Measured properties

composition, source, heat capacity [cal/(mol K)]
"Y (SOL-A, 298 K)", measured, 6.3
"(NH4)2SiF6 (hexagonal, 298 K)", measured, 55
SeO2 (298 K), measured, 14
"AlCl3(H2O)6 (mean over range, 288 to 327 K)", measured, 76
PbO (300 K), measured, 11
UO2Cl2 (298 K), measured, 26
Al18B4O33 (298 K), measured, 197
Fe2(SO4)3 (273 to 373 K), measured, 66
"ZnFe2O4 (Fd-3m, spinel, 298 K)", measured, 34
"Bi (constant pressure, 293 K)", measured, 6.3
Bi2Te3 (298 K), measured, 29
"Se (grey, 298 K)", measured, 6.1